Laboratory data

formula & method & superconducting temperature [K] \\
\hline
Au5Ca & experiment & 0.38 \\
LaMo6Se8 & experiment & 11 \\
CeCu2Si2 (I4/mmm, ThCr2Si2 type, approximate) & experiment & 0.5 \\
Tl0.6Pb0.4Ba0.4Sr1.6Ca2Cu3O10 (ceramic, Tl-1223, typical value, nominal composition, untextured, ~88% dense) & experiment & 115 \\
SrTiO3 (perovskite, reduced, oxygen-deficient SrTiO3-δ) & experiment & 0.28 \\
NbN0.976 (Fm-3m, polycrystal, delta, B1 (rock-salt), sintered from powder, transition width 1.5 K) & experiment & 13 \\
Nb3Ir & experiment & 1.8 \\
Mo2BC (orthorhombic, onset) & experiment & 7.2 \\
YBa2Cu4O8 (polycrystal) & experiment & 74 \\
Y0.95Ca0.05Ba2Cu4O8 (polycrystal) & experiment & 80 \\
Tm(Rh0.85Ru0.15)4B4 (I41/acd, LuRu4B4 type) & experiment & 8.3 \\
RbC8Hg & experiment & 1.5 \\
DyO0.9F0.1FeAs (1111) & experiment & 45 \\
Ta3Rh & experiment & 10 \\
Li0.9Mo6O17 (purple bronze, approximate) & experiment & 2 \\
Pr1.83Ce0.17CuO4 (electron-doped, slightly oxygen-deficient (O4-delta, delta unspecified)) & experiment & 13 \\